compound, source, bond length [Å]
"K2S (Fm-3m, antifluorite, for K-S)", lab-measured, 3.2